In the laboratory, CsI (cubic, 298 K) shows a standard entropy of 122.2 J/(mol K).
In the laboratory, Mn3O4 (tetragonal, 298 K) shows a standard entropy of 154.8 J/(mol K).